Values from experiment

compound, source, refractive index
"KMgCl(SO4)(H2O)3 (C2/m, at 589 nm, kainite, greatest principal value)", experimental, 1.52
"NH4H2PO4 (at 630 nm, along c)", experimental, 1.49
"(NH4)2SO4 (at 589 nm, middle principal value, 298 K)", experimental, 1.523
"MgAl2O4 (at 2325.42 nm, spinel)", experimental, 1.6819
"Al2O3 (ceramic, at 1000 nm, α)", experimental, 1.756
"Zn2SiO4 (at 589 nm, greatest principal value)", experimental, 1.723
"Ca4Al2Fe2O10 (at 589 nm, brownmillerite, greatest principal value)", experimental, 2.08
"Pb3Si2O7 (at 589 nm, barysilite, along c)", experimental, 2.05
CaGdAlO4 (at 1060 nm), experimental, 1.916
"Al2SiO5 (P-1, at 589 nm, kyanite, least principal value)", experimental, 1.7171
SrTiO3 (at 589.3 nm), experimental, 2.408
"TiO2 (P42/mnm, at 435.8 nm, rutile, along c)", experimental, 3.216